The band gap is 0 eV for Rh3Y7 and 0 eV for TiRh3.